## GaP (parallel to [111], light holes)
Measured results
hole mass: 0.17 m_e

## Ge (average over x, y, z directions, 300 K)
Measured results
hole mass: 0.37 m_e